Measured properties

When Pd (fcc, conductivity, 273 K) is measured, the resistivity is 10.5 μΩ cm.

When Au0.2648Pd0.7352 (300 K) is measured, the resistivity is 25.42 μΩ cm.

Researchers measured Y (hexagonal, 298 K) and found that its resistivity is 53 μΩ cm.

Researchers measured Hf (273 K) and found that its resistivity is 32.7 μΩ cm.